{"formula": "Cr (Im-3m, bcc, 293 K)", "source": "measured", "unit cell": "a = 2.879 Å"}
{"formula": "CrSb (P63/mmc, NiAs type, 298 K)", "source": "measured", "unit cell": "a = 4.115 Å, c = 5.493 Å"}
{"formula": "Na2AuGe (orthorhombic)", "source": "measured", "unit cell": "a = 7.227 Å, b = 7.529 Å, c = 4.417 Å"}
{"formula": "MoF6 (body-centred cubic)", "source": "measured", "unit cell": "a = 6.23 Å"}
{"formula": "Tl2Ba2Ca2Cu3O10 (powder, Tl-2223, pseudotetragonal, larger cell, a is sqrt2 times the body-centred cell)", "source": "measured", "unit cell": "a = 5.4 Å"}
{"formula": "GdPS (orthorhombic, PbFCl-derived)", "source": "measured", "unit cell": "a = 5.41 Å, b = 5.37 Å, c = 16.76 Å"}
{"formula": "Mn (I4/mmm, γ, tetragonal, 298 K)", "source": "measured", "unit cell": "a = 3.77 Å, c = 3.54 Å"}
{"formula": "TiCu3 (β, D0_a)", "source": "measured", "unit cell": "a = 5.15 Å, b = 4.34 Å, c = 4.52 Å"}
{"formula": "Mn2SiS4 (orthorhombic)", "source": "measured", "unit cell": "a = 12.688 Å"}
{"formula": "Pb2Ca6MnSi6O18(SO4)2(OH)2(H2O)4 (roeblingite, monoclinic)", "source": "measured", "unit cell": "a = 13.27 Å"}
{"formula": "K1.28Pt4Ge4 (I4/mcm, tetragonal)", "source": "measured", "unit cell": "a = 8.621 Å, c = 4.751 Å"}
{"formula": "PbAl3(PO4)2(OH)5(H2O) (plumbogummite)", "source": "measured", "unit cell": "a = 7.018 Å"}
{"formula": "Ti8C5 (trigonal ordered)", "source": "measured", "unit cell": "a = 6.115 Å, c = 14.9 Å"}
{"formula": "Ge (diamond-like)", "source": "measured", "unit cell": "a = 5.647 Å"}
{"formula": "SrLaFeO4 (I4/mmm, Ruddlesden-Popper type)", "source": "measured", "unit cell": "a = 3.885 Å, c = 12.784 Å"}
{"formula": "Ge0.3Na0.7Sb0.7Te1.7 (cubic, metastable, quenched)", "source": "measured", "unit cell": "a = 6.257 Å"}
{"formula": "CdMoTeO6 (tetragonal)", "source": "measured", "unit cell": "c = 9.066 Å"}
{"formula": "BiI3 (298 K)", "source": "measured", "unit cell": "a = 7.519 Å, c = 20.721 Å"}
{"formula": "Nb2GaC (P63/mmc, Cr2AlC type)", "source": "measured", "unit cell": "a = 3.131 Å"}
{"formula": "Ti4C2S2 (P63/mmc, hexagonal)", "source": "measured", "unit cell": "a = 3.21 Å, c = 11.2 Å"}
{"formula": "MgAl2(PO4)2(OH)2 (lazulite)", "source": "measured", "unit cell": "a = 7.146 Å"}
{"formula": "CaGeF6 (Fm-3m, ordered ReO3 type, high-temperature form, at or above 390 K)", "source": "measured", "unit cell": "a = 7.96 Å"}
{"formula": "BaFeF5 (P4, BaFeF5 type)", "source": "measured", "unit cell": "a = 14.919 Å"}
{"formula": "Na15Pb4 (I-43d, D8_6)", "source": "measured", "unit cell": "a = 13.29 Å"}